Measured properties

According to lab measurements, MgO (periclase, 773 K) has a thermal conductivity of 13.4 W/(m K).

In the laboratory, Rh (673 K) shows a thermal conductivity of 132.7 W/(m K).

According to lab measurements, W (Im-3m, bcc) has a thermal conductivity of 162 W/(m K).

In the laboratory, Er2Zr2O7 (Fm-3m, ceramic, fluorite, 1073 K) shows a thermal conductivity of 1.49 W/(m K).